Experimental results

GaAs (F-43m, at 3390 nm, zincblende) by measurement -> refractive index 3.3
Na4ZrSi6O16(H2O)2 (at 589 nm, terskite) by measurement -> refractive index 1.6